NaBr (cation vacancy, for Na) by measurement -> vacancy migration energy 0.79 eV
Fe (bcc, recovery stage III) by measurement -> vacancy migration energy 0.6 eV
LiF (for F) by measurement -> vacancy migration energy 0.67 eV
PbBr2 (for Br) by measurement -> vacancy migration energy 0.28 eV